Reported measurements

| formula | Curie temperature [K], experimental |
|---|---|
| La0.65Ca0.35Ti0.1Mn0.9O3 | 103 |
| Fe78Si9B13 (amorphous) | 708 |
| PrSi2 | 11 |
| HoGa (powder, orthorhombic) | 66 |
| Ca3Fe2(Fe1.5V1.5)O12 | 493 |
| Fe0.75Ga0.25 | 760 |
| Ni3Pt (Pm-3m, Cu3Au type (L1_2), ordered, annealed, ordered) | 288 |
| FeRh (Pm-3m, CsCl, of the high-temperature ferromagnetic phase, roughly equiatomic alloy) | 675 |
| PuH3 (hexagonal) | 101 |
| SrRuO3 (perovskite) | 163 |
| Eu0.8Sr0.2S0.5Se0.5 | 5.88 |
| La0.65Eu0.05Sr0.3Mn0.85Cr0.15O3 | 278 |
| CrO2 (tetragonal) | 395 |
| NdFe4Sb12 (filled skutterudite) | 13 |
| CuRh1.6Cr0.4Se4 | 50 |
| Fe65Pt35 | 460 |
| Na5Fe2CoF14 (chiolite) | 94 |
| Y3Co2.2Fe0.6Ge2.2O12 | 50 |
| Mn48Ni42In10 (Fm-3m, polycrystal, L2_1 austenite, austenite phase, melt-spun ribbon, nominal composition) | 312 |
| CuCr2Se4 (spinel) | 440 |
| Ni0.706Pt0.294 (polycrystal, annealed at 1273 K, slowly cooled; magnetic transition point) | 353 |
| SmCo1.4Cu3.6 (annealed at 650 C for one week) | 210 |
| Fe0.65Ni0.35 (fcc) | 520 |
| Ho3Rh2 (polycrystal, Y3Rh2 type) | 19 |